By experiment, one obtains for ONF3 (solid) a melting point of -160 °C.
Measurements on Rb0.5Cs0.5 (minimum melting point of solid solution series) yield a melting point of 9 °C.